[experimental] Cr (at 1590 nm): extinction coefficient = 5.03
[experimental] Ti (at 632.8 nm, 298 K): extinction coefficient = 3.7651
[experimental] CrSi2 (film, at 112.7 nm, polycrystalline film): extinction coefficient = 0.294
[experimental] Si (at 15870 nm): extinction coefficient = 0.000505
[experimental] TiO2 (film, at 640 nm, ALD film, 60 nm thick, 378 K): extinction coefficient = 0.000781
[experimental] As2Se3 (at 683 nm, along c): extinction coefficient = 0.00034
[experimental] Ni (at 589 nm): extinction coefficient = 3.32
[experimental] Ag (at 492 nm): extinction coefficient = 2.72